{"formula": "FeSO4(H2O)4 (rozenite)", "source": "experimental", "unit cell": "a = 5.979 Å, b = 13.648 Å, c = 7.977 Å"}